Experimental results

NiO was studied experimentally, and its heat of fusion equals 50.66 kJ/mol. As measured, Al (fcc) is found to have a heat of fusion of 10.71 kJ/mol. TlBi2 was studied experimentally, and its heat of fusion equals 22.51 kJ/mol. K2SO4 (P-3m1, β, hexagonal) was studied experimentally, and its heat of fusion equals 34.392 kJ/mol. As measured, Sn is found to have a heat of fusion of 7.2 kJ/mol. As measured, SnCl2 is found to have a heat of fusion of 12.5 kJ/mol. RbNbCl6 was studied experimentally, and its heat of fusion equals 9.4 kJ/mol. As measured, Ba is found to have a heat of fusion of 7.12 kJ/mol. TeO2 was studied experimentally, and its heat of fusion equals 28.9 kJ/mol. B2O3 was studied experimentally, and its heat of fusion equals 24.58 kJ/mol. AgCl was studied experimentally, and its heat of fusion equals 12.7 kJ/mol. As measured, VO2 is found to have a heat of fusion of 56.9 kJ/mol. Br2 (solid) was studied experimentally, and its heat of fusion equals 10.573 kJ/mol. As measured, FeO is found to have a heat of fusion of 31 kJ/mol. Se (for 100% crystallinity) was studied experimentally, and its heat of fusion equals 6.2 kJ/mol. PbSO4 was studied experimentally, and its heat of fusion equals 40 kJ/mol.